Laboratory data

Fe3O4 (octahedral site, for Fe, 300 K) by measurement -> hyperfine field 462 kOe
Rh2MnPb (Fm-3m, L2_1 Heusler, 111Cd probe at Pb site, 2 at% Pb replaced by In, for Cd, 77 K) by measurement -> hyperfine field 143 kOe